Values from experiment

Researchers measured GaAs (film, 7.3e+14 carriers per cm³, n-type, unintentionally doped epilayer, 300 K) and found that its electron mobility is 8200 cm²/(V s).

When FeSi2 (n-type, derived assuming small polarons, 300 K) is measured, the electron mobility is 0.26 cm²/(V s).

Researchers measured ZnO (film, 7.7e+17 carriers per cm³, n-type, c-axis-oriented epitaxial film on sapphire, in the basal plane, Hall, 80 K) and found that its electron mobility is 4.7 cm²/(V s).

Researchers measured ZnO (film, 8e+20 carriers per cm³, Al-doped, sputtered, Hall) and found that its electron mobility is 20 cm²/(V s).

When AgInS2 (4e+15 carriers per cm³, n-type, annealed under minimum S or Se pressure) is measured, the electron mobility is 150 cm²/(V s).

When ZnSe (film, as-grown homoepitaxial LPE layer, high resistivity) is measured, the electron mobility is 80 cm²/(V s).

When Ga2O3 (5e+17 carriers per cm³, β, undoped n-type, floating-zone grown) is measured, the electron mobility is 88 cm²/(V s).

When Ga0.47In0.53As (F-43m, zincblende, guide value, 300 K) is measured, the electron mobility is 14000 cm²/(V s).